Reported measurements

Tb0.95Y0.05Co3B2 (6.5 K) was studied experimentally, and its monoclinic angle β equals 90.116 °.